[experimental] La2O3: density = 6.6 g/cm³
[experimental] BaFe12O19 (P63/mmc, magnetoplumbite, theoretical (X-ray) density, 298 K): density = 5.3 g/cm³
[experimental] Ni: density = 8.9 g/cm³
[experimental] CaS2O6(H2O)4 (hexagonal): density = 2.2 g/cm³
[experimental] Li2Sr6CdSn4S16 (cubic): density = 3.8 g/cm³
[experimental] K (273 K): density = 0.86 g/cm³
[experimental] NaCaB5O9(H2O)5 (probertite): density = 2.1 g/cm³
[experimental] Mn4(AsO4)(OH)6 (jarosewichite, calculated from X-ray cell): density = 3.7 g/cm³
[experimental] EuLu2S4 (I-43d, Th3P4 type): density = 7.1 g/cm³
[experimental] Cu (electrolytic copper, 293 K): density = 8.9 g/cm³
[experimental] PuB2 (hexagonal, theoretical density): density = 13 g/cm³
[experimental] Na3KAl4Si4O16 (nepheline): density = 2.6 g/cm³